compound, source, resistivity [μΩ cm]
"ZrH1.66 (face-centred cubic, 673 K)", measured, 105
Mg (electrical conductivity), measured, 4.3
"Cu (commercially pure, 293 K)", measured, 1.7
"Ni (fcc, given as conductivity, 293 K)", measured, 6.8
"Al (approximate value, 293 K)", measured, 2.8
"MnHg (Pm-3m, at the Néel temperature, 460 K)", measured, 50
Pb (528.2 K), measured, 42
Cd (hcp), measured, 7.4
"Be (P63/mmc, cph, 293 K)", measured, 3.3
"Cd (hexagonal, electrical conductivity, 300 K)", measured, 7
"W (polycrystal, conductivity, sintered, 99.5% purity)", measured, 5.9
"Al (99.5% pure, 293 K)", measured, 2.8